Measured properties

| compound | unit cell, measured |
|---|---|
| Nb3Sn (Pm-3n, beta-tungsten type, cubic phase, above 43 K transformation) | a = 5.281 Å |
| PbGeS3 (monoclinic) | a = 7.207 Å |
| Ni0.4Zn0.6Fe2O4 (Fd-3m, powder, spinel) | a = 8.403 Å |
| Ba8Au6Ge40 (clathrate type I, 298 K) | a = 10.797 Å |
| Cs2PdAs2 (K2PdAs2 type) | a = 7.068 Å, b = 14.766 Å, c = 6.366 Å |
| LiH (Fm-3m, NaCl type (B1)) | a = 4.09 Å |
| TaCr2 (Fd-3m, C15) | a = 6.985 Å |
| H3Fe(CN)6 (trigonal) | a = 6.51 Å, c = 5.78 Å |